## FeOOH (Pnma, at 671 nm, α, goethite, middle principal value)
Lab-measured results
refractive index: 2.4